By experiment, one obtains for Ba8Ga0.8Ta5.92O24 (polycrystal, 8H, 298 K) a static permittivity of 29. By experiment, one obtains for PbTi0.392Zr0.539V0.049Cd0.01W0.01O3 (ceramic, poled, constant stress, along poling axis, along c) a static permittivity of 610. By experiment, one obtains for SiO2 (amorphous, film, vapour-phase grown) a static permittivity of 4. Measurements on LaAlO3 (rhombohedral perovskite, 298 K) yield a static permittivity of 23. Measurements on Pb(Zr0.95Ti0.05)O3 (ceramic, with 1 wt% Sb2O5 added, 295 K) yield a static permittivity of 280. Measurements on Ba3MgNb2O9 (ceramic, complex perovskite, microwave frequency) yield a static permittivity of 32. By experiment, one obtains for BaTiO3 (film, at 1 kHz, 0.50 um sol-gel film on BaPbO3 ceramic) a static permittivity of 280. Measurements on Si yield a static permittivity of 12. Measurements on Ta2O5 (amorphous, film, at 0.1-50 kHz, anodized) yield a static permittivity of 25. Measurements on SrHfO3 (film, 59 nm thick film) yield a static permittivity of 21. By experiment, one obtains for LiNbO3 (clamped, congruent, doped 0.625 mol% ZrO2, along c, 298 K) a static permittivity of 30. By experiment, one obtains for AlN (film, constant strain, epitaxial MOCVD on sapphire, along c) a static permittivity of 9.5. Measurements on Pb(Mg0.3333Nb0.6667)0.70Ti0.30O3 (perpendicular to [001] poling axis, constant stress, multidomain, in the basal plane, 298 K) yield a static permittivity of 3600. By experiment, one obtains for KCl (temperature doubtful, printed as about 20 K) a static permittivity of 4.7. Measurements on SrSO4 (celestine, at about 100 MHz, along b) yield a static permittivity of 18. Measurements on SrTiO3 (Pm-3m, cubic perovskite, approximate value, 298 K) yield a static permittivity of 300. By experiment, one obtains for As8Se9Te3 (amorphous) a static permittivity of 15. Measurements on Rb2MnCl4 (I4/mmm, K2NiF4 type, in the basal plane, 80 K) yield a static permittivity of 7.8. By experiment, one obtains for CdS (wurtzite, in the basal plane, 298 K) a static permittivity of 9.3. By experiment, one obtains for SiO2 (amorphous, approximate value, thermally grown oxide) a static permittivity of 4. By experiment, one obtains for KCl (Fm-3m, sylvite, at high radio frequency) a static permittivity of 4.7. By experiment, one obtains for GaAs a static permittivity of 12. Measurements on AlN yield a static permittivity of 9.8. By experiment, one obtains for NaNO2 (orthorhombic, along b, 298 K) a static permittivity of 8. By experiment, one obtains for KAl3Si3O10(OH)2 (muscovite, microwave or radio frequency, along c) a static permittivity of 7. Measurements on Mg2SiO4 (forsterite, at 1 MHz, along a, 293 K) yield a static permittivity of 7. Measurements on NdGaO3 (orthorhombic perovskite, approximate value) yield a static permittivity of 20. Measurements on LiF (298 K) yield a static permittivity of 9.3. Measurements on Na0.99Ca0.01Al1.01Si2.99O8 (plagioclase, radio frequencies, natural mineral) yield a static permittivity of 5.5. Measurements on Bi6Zn2Ta4O21 (ceramic, β, monoclinic zirconolite, at 5.6 GHz) yield a static permittivity of 62. By experiment, one obtains for CaAl2Si2O8 (anorthite) a static permittivity of 6.9. By experiment, one obtains for Si3N4 (ceramic, at 1 MHz, 96% purity) a static permittivity of 9.4.